Experimental results

Experiments find that Sc (hexagonal) has a unit cell of a = 3.308 Å, c = 5.265 Å. Experiment gives Pd0.99938C0.00062 (carbon in solid solution) a unit cell of a = 3.89 Å. Experiment gives V52O64 (I41/amd, tetragonal ordered) a unit cell of a = 11.72 Å, c = 8.245 Å. Experiment gives La0.6Sr0.4MnO3 (R-3c, powder, rhombohedral perovskite, hexagonal axes, 298 K) a unit cell of a = 5.493 Å, c = 13.361 Å. Experiments find that Zn0.98Ti0.02O (P63mc, powder, wurtzite) has a unit cell of c = 5.203 Å. Experiment gives CaCO3 (aragonite) a unit cell of a = 5.741 Å, b = 4.961 Å, c = 7.967 Å. Experiments find that Ca9.50(NH4)0.10(PO4)5.05(CO3)0.95(OH)2 (P63/m, apatite) has a unit cell of a = 9.437 Å, c = 6.888 Å. Experiment gives GdB6 (polycrystal) a unit cell of a = 4.109 Å. Experiment gives MgZn2 (P63/mmc, hexagonal Laves (MgZn2 type), coherent rod precipitates in Mg alloy) a unit cell of a = 5.2 Å, c = 8.5 Å. Experiments find that CeIn3 (powder, 95 K) has a unit cell of a = 4.671 Å. Experiments find that SrTiO3 (cubic) has a unit cell of a = 3.9 Å. Experiment gives YAs (Fm-3m, NaCl type) a unit cell of a = 5.786 Å.